Laboratory data

Q: What effective paramagnetic moment has been measured for Gd2Co7B3 (P6/mmm, for Co)?
A: 1.77 μB.

Q: What effective paramagnetic moment has been measured for Cs2Mo(NO)Cl4(H2O) (for Mo)?
A: 1.77 μB.

Q: What effective paramagnetic moment has been measured for Gd3Rh2 (high-temperature phase, measured unannealed, for Gd)?
A: 7.9 μB.

Task: give the experimental result for (NH4)2VOCl4(H2O)2 (for V, 298 K).
Answer: effective paramagnetic moment 1.73 μB